Q: What optical gap has been measured for GaN?
A: 3.51 eV.

Q: What optical gap has been measured for Bi2MoO6 (direct transition assumed, diffuse reflectance Tauc plot)?
A: 2.72 eV.

Task: give the experimental result for K0.44Bi0.44Ba0.12TiO3 (ceramic, direct, (αhν)^2 plot, UV-visible Tauc plot).
Answer: optical gap 3.09 eV

Task: give the experimental result for TiO2 (I41/amd, film, anatase, sol-gel, calcined 550 C for 2 h, diffuse reflectance).
Answer: optical gap 3.35 eV